{"formula": "Na (from low-temperature specific heat, calorimetric)", "source": "measured", "Debye temperature [K]": 153}
{"formula": "MnB2 (low temperature, acoustic modes only convention, calorimetric)", "source": "measured", "Debye temperature [K]": 630}
{"formula": "Fe0.978V0.022 (minor C, Si, Mn, 0.27% Ni impurities, elastic, 298 K)", "source": "measured", "Debye temperature [K]": 465}
{"formula": "MgO (Fm-3m, rock salt, Hill average of single-crystal constants, elastic, 300 K)", "source": "measured", "Debye temperature [K]": 942.4}
{"formula": "TlCl (Pm-3m, CsCl type, elastic)", "source": "measured", "Debye temperature [K]": 125}
{"formula": "C (Fd-3m, diamond, from heat capacity near T = half theta, calorimetric)", "source": "measured", "Debye temperature [K]": 2050}
{"formula": "LiI (Fm-3m, NaCl structure, from room-temperature elastic constants, elastic, 298 K)", "source": "measured", "Debye temperature [K]": 177}
{"formula": "Al2O3 (approximate)", "source": "measured", "Debye temperature [K]": 920}
{"formula": "Nd (α, elastic)", "source": "measured", "Debye temperature [K]": 147}
{"formula": "MgO (from specific heat at T near half the Debye temperature, calorimetric)", "source": "measured", "Debye temperature [K]": 800}
{"formula": "Ge (Fd-3m, diamond, 290 K)", "source": "measured", "Debye temperature [K]": 406}
{"formula": "Ar (solid, from T^3 heat capacity below about 4.5 K, calorimetric)", "source": "measured", "Debye temperature [K]": 92}
{"formula": "HgSe (F-43m, zincblende, low-temperature limit, elastic)", "source": "measured", "Debye temperature [K]": 151}
{"formula": "C6Li (stage 1, calorimetric)", "source": "measured", "Debye temperature [K]": 710}
{"formula": "Co (low-temperature value)", "source": "measured", "Debye temperature [K]": 445}
{"formula": "Y (calorimetric)", "source": "measured", "Debye temperature [K]": 248}
{"formula": "Pd", "source": "measured", "Debye temperature [K]": 278}
{"formula": "CaCO3 (elastic)", "source": "measured", "Debye temperature [K]": 487}
{"formula": "Sn (gray, low-temperature limit, calorimetric)", "source": "measured", "Debye temperature [K]": 212}
{"formula": "Ba8Zn7.62Ge38.38 (clathrate, resistivity)", "source": "measured", "Debye temperature [K]": 250}
{"formula": "GaN", "source": "measured", "Debye temperature [K]": 608}
{"formula": "C (Fd-3m, diamond, from specific heat between 1/2 and 3/4 of the Debye temperature, calorimetric)", "source": "measured", "Debye temperature [K]": 1860}
{"formula": "VO2.010 (powder, insulating phase, evaluated at 150 K, calorimetric, 150 K)", "source": "measured", "Debye temperature [K]": 1090}
{"formula": "Ba8Ni3.4Si42.6 (type-I clathrate, calorimetric)", "source": "measured", "Debye temperature [K]": 430}
{"formula": "Pb (fit of heat capacity over whole temperature range, calorimetric)", "source": "measured", "Debye temperature [K]": 88}
{"formula": "Si", "source": "measured", "Debye temperature [K]": 661}
{"formula": "Na (from heat capacity near half the Debye temperature, calorimetric)", "source": "measured", "Debye temperature [K]": 150}
{"formula": "HfMoNbTiZr (Im-3m, bcc, calorimetric)", "source": "measured", "Debye temperature [K]": 263}
{"formula": "Pb (Fm-3m, fcc, 298 K)", "source": "measured", "Debye temperature [K]": 87}
{"formula": "Si (Fd-3m, diamond, 290 K)", "source": "measured", "Debye temperature [K]": 689}
{"formula": "Hg (solid, low temperature limit)", "source": "measured", "Debye temperature [K]": 71.9}
{"formula": "Ho (limit T to 0 K, calorimetric)", "source": "measured", "Debye temperature [K]": 190}